Experimental results

| compound | longitudinal speed of sound [m/s], measured |
|---|---|
| Cu (approximate representative value) | 4600 |
| KAlSi3O8 (orthoclase, average for the mineral) | 5800 |
| TiO2 (P42/mnm, rutile, from elastic constants, along [001]) | 10671 |
| SiO2 (quartz) | 5736 |
| W (Im-3m, bcc, 298 K) | 5174 |
| Na (Im-3m, bcc) | 3310 |
| FeS2 (pyrite) | 7910 |
| Na0.5K0.5NbO3 (ceramic, poled ceramic, along poling axis, constant D (piezoelectrically stiffened), 298 K) | 6940 |
| Cu (Fm-3m, fcc, bulk waves) | 4759 |
| O2 (polycrystal, α, 14 K) | 1810 |
| Bi0.96Pb0.04CuSeO (polycrystal, sample density 8.68 g/cm3, 300 K) | 3626 |
| Zn4Si2O7(OH)2(H2O) (hemimorphite, near a-c plane; along = direction cosines, along [0.812,-0.009,-0.583], 298 K) | 5654 |
| SiO2 (quartz, along a) | 5700 |
| Pb (from measured elastic properties) | 2160 |
| ZnO (ceramic, conventionally sintered, extrapolated to zero porosity) | 5972 |
| Bi2Sr2CaCu2O8 (ceramic, Bi2212, highly textured, along c, 290 K) | 2670 |
| Cr (isotropic, derived from tabulated elastic moduli) | 6608 |
| URu2Si2 (tetragonal, along a) | 5241 |
| ZnO | 6340 |
| BaTiO3 (ceramic, poled, constant D, piezoelectrically stiffened, along poling axis, 300 K) | 5480 |
| H2O (ice, approximate value, 253 K) | 3840 |
| Mn (I-43m, A12) | 5560 |
| SiC (P63mc, 6H, 300 K) | 13300 |
| Nb4AlC3 (413 MAX phase, average, in the basal plane) | 7770 |